CdSe (cadmium pressure 0.1 atm, for Se, 973 to 1273 K) by measurement -> activation energy of diffusion 4.43 eV
GaSb (for Te, 673 to 923 K) by measurement -> activation energy of diffusion 1.2 eV
GaAs (doubly positive defect term (D++), p-type dopant, for Zn) by measurement -> activation energy of diffusion 3.21 eV
NiAl2O4 (Fd-3m, spinel, 63Ni tracer, for Ni) by measurement -> activation energy of diffusion 2.31 eV
Al (for Zr, 800 to 910 K) by measurement -> activation energy of diffusion 2.51 eV
CdSe (congruently subliming composition, for Se, 973 to 1273 K) by measurement -> activation energy of diffusion 2.2 eV
YH1.98 (high-temperature region above 330 K, from jump frequency, for H) by measurement -> activation energy of diffusion 0.417 eV
Si (diamond, interstitial oxygen, for O) by measurement -> activation energy of diffusion 2.56 eV
Ge (for Li, 423 to 873 K) by measurement -> activation energy of diffusion 0.52 eV
Si (intrinsic diffusion, low doping, for B) by measurement -> activation energy of diffusion 3.46 eV
GaAs (without arsenic overpressure, rapid thermal processing, spin-on glass source, for Sn, 1123 to 1273 K) by measurement -> activation energy of diffusion 2.3 eV
SiO2 (amorphous, film, implanted, N2 ambient, As below 5e20 cm-3, for As) by measurement -> activation energy of diffusion 4.7 eV
GaAs (self-diffusion, undoped (intrinsic), for Ga) by measurement -> activation energy of diffusion 3.7 eV
Ca2SiO4 (α', for Ca) by measurement -> activation energy of diffusion 2.8187 eV
CoCr2O4 (spinel, for Co, 1273 to 1673 K) by measurement -> activation energy of diffusion 3.9 eV
Fe (Im-3m, bcc, alpha and delta iron, fit to combined data, for N, 223 to 1743 K) by measurement -> activation energy of diffusion 0.79577 eV
Si (for In, 1373 to 1623 K) by measurement -> activation energy of diffusion 4 eV
Fe (α, dilute solution, for C, 293 to 773 K) by measurement -> activation energy of diffusion 0.828 eV
TiC0.89 (for C, 1673 to 2553 K) by measurement -> activation energy of diffusion 4.68 eV
Ge (for Ge, 1039 to 1201 K) by measurement -> activation energy of diffusion 2.95 eV
La0.6Sr0.4CoO3 (film, grain bulk, approximate, oxygen-deficient, for Fe) by measurement -> activation energy of diffusion 3.5 eV
Nb (bcc, activation enthalpy of Snoek relaxation, interstitial solute jumps, for O) by measurement -> activation energy of diffusion 1.15 eV
CdTe (for Cu, 523 to 653 K) by measurement -> activation energy of diffusion 0.7 eV
NaCl (vacancy-pair contribution, for Cl) by measurement -> activation energy of diffusion 2.37 eV
SiO2 (amorphous, film, thermal oxide, Cu ions, field 1.0 MV/cm, for Cu) by measurement -> activation energy of diffusion 1.54 eV
Fe (α, 0.7-3.0 at% Ti, for Ti, 1348 to 1498 K) by measurement -> activation energy of diffusion 2.5703 eV
Ti (Im-3m, β, below about 1200 C, for Ni) by measurement -> activation energy of diffusion 1.3703 eV
ZnS (Zn pressure 1 atm, for Zn, 1303 to 1348 K) by measurement -> activation energy of diffusion 6.5 eV
Ge (for Zn, 1098 to 1191 K) by measurement -> activation energy of diffusion 2.55 eV
Fe (δ, for Al) by measurement -> activation energy of diffusion 2.4997 eV
Ca0.67Na0.33Al1.67Si2.33O8 (plagioclase, for Sr, along perpendicular to [001]) by measurement -> activation energy of diffusion 2.7776 eV
Si (indirect, from gold diffusion, for Si) by measurement -> activation energy of diffusion 4.9 eV